Values from experiment

| compound | Pockels coefficient [pm/V], experimental |
|---|---|
| Bi4Si3O12 (at 632.8 nm, r41, unclamped) | 0.54 |
| Ba2NaNb5O15 (at 633 nm, orthorhombic, r23, clamped, about 100 MHz, 298 K) | 8 |
| LiTaO3 (at 630 nm, r33) | 27 |
| CdS (P63mc, at 633 nm, wurtzite, effective rc, unclamped) | 4.8 |